formula & method & Young's modulus [GPa] \\
\hline
ThO2 (Fm-3m, fluorite, sample density 9.722 g/cc, 298 K) & experiment & 240.4 \\
Al2O3 (ceramic, hot-pressed, 298 K) & experiment & 440 \\
CdGeAs2 (chalcopyrite) & experiment & 76.2 \\
Al2O3 (R-3c, alpha, ruby, 0.75% Cr2O3, 773 K) & experiment & 341 \\
GaP & experiment & 103 \\
Si (n-type, along [100]) & experiment & 123 \\
Ge (along [111], 300 K) & experiment & 155.1 \\
Ti3SiC2 & experiment & 320 \\
Si3N4 (ceramic, sintered, 1260 K) & experiment & 300 \\
U (polycrystal, alpha, alpha rolled at 630 C, 298 K) & experiment & 192 \\
GaP (along [111]) & experiment & 166.9 \\
MgO (ceramic, extrapolated to zero porosity) & experiment & 318 \\
SiC (ceramic, α, commercial sintered, density 3.07 g/cm3, 293 K) & experiment & 350 \\
TiC & experiment & 497 \\
Au ((100) face, in-plane modulus, from elastic compliances, along [100]) & experiment & 42.9 \\
Ta (293 K) & experiment & 186.33 \\
Ti (in tension, approximate) & experiment & 101 \\
Nb3Sn (Pm-3n, polycrystal, A15, doped with 0.6 at.% Ti, 300 K) & experiment & 132 \\
PuO2 (polycrystal, fluorite, 298 K) & experiment & 268 \\
Pd (293 K) & experiment & 118 \\
Si (Fd-3m, diamond, along [100]) & experiment & 131 \\
Al2O3 (particles or whiskers) & experiment & 430 \\
CsBr (Pm-3m, polycrystal, CsCl structure, Voigt-Reuss-Hill average of single-crystal constants, 298 K) & experiment & 22.39 \\
C (Fd-3m, diamond, natural diamond, highest value) & experiment & 1200 \\
Ta & experiment & 188 \\
C (diamond, industrial diamond, 200 mN load) & experiment & 1198 \\
GaN & experiment & 308 \\
V & experiment & 127.6 \\
Be (polycrystal, annealed extrusion) & experiment & 303 \\
SiC (ceramic, about 98% pure) & experiment & 400 \\
Ni (polycrystal, annealed, commercial grade A) & experiment & 207 \\
Zn (maximum over directions, along 70.2 deg from c) & experiment & 124 \\